Laboratory data

formula, source, isomer shift [mm/s]
"Fe2.83O4 (against metallic Fe; Fe3+ A + B sites, for Fe, 77 K)", experimental, 0.42
"Np2O2Te (relative to NpAl2, for Np, 4.2 K)", experimental, 26.3
"FeOOH (γ, relative to sodium nitroprusside, for Fe, 300 K)", experimental, 0.648
"Fe3O4 (Fd-3m, magnetite, relative to Fe, octahedral B site, for Fe, 296 K)", experimental, 0.667
"FeNb0.6W0.4O4 (Fe2+ doublet, relative to Rh matrix, for Fe, 77 K)", experimental, 1.06
"Fe2TiO5 (pseudobrookite, centre shift vs Fe, octahedral Fe3+, 46% component, for Fe, 298 K)", experimental, 0.37
"Pt0.1Fe0.9 (195Pt 130 keV transition, relative to Pt metal, for Pt, 4.2 K)", experimental, -1.7
"FeCO3 (R-3c, siderite, relative to iron metal, for Fe, 80 K)", experimental, 1.361
"FeCl3 (against stainless steel source at room temperature, for Fe, 298 K)", experimental, 0.45
"SnSO4 (relative to BaSnO3 source, for Sn)", experimental, 4.3
"I2 (129I, relative to ZnTe source, for I, 80 K)", experimental, 0.83
"KOsO3N (189Os 69.6 keV transition, relative to 189Ir metal source, for Os)", experimental, -0.154